| formula | Vickers hardness [kgf/mm²], measured |
|---|---|
| C (Fd-3m, diamond, approximate) | 10000 |
| Pu5Ru3 | 250 |
| Pt0.875Rh0.125 (7 wt% Rh, 293 K) | 75 |
| B4C (film, rf-sputtered hard coating) | 4800 |
| Cr23C6 (cubic) | 1650 |
| Al0.5CoCrCuFeNi (laser melted, microhardness) | 151 |
| TiC (film, approximate, PVD coating on high-speed steel) | 3000 |
| Cu6Sn5 (NiAs type, HV0.005) | 539 |
| TiB2 (hexagonal) | 3000 |
| HfN (Fm-3m, rock salt) | 1640 |
| BN (P63/mmc, hexagonal, BN type) | 230 |
| Sn | 5 |
| CoSi (cubic, 100-1000 g load) | 1001 |
| TiC (Fm-3m, NaCl type, microhardness, 50 g load) | 3200 |
| Ti0.846Al0.154N (film, unbalanced magnetron sputtered, Ti:Al 5.5:1) | 3020 |
| B4C (ceramic, 0.3 kg load) | 3200 |